Energy gap
- Y2I2C2: 0 eV
- LiYF4: 10.3 eV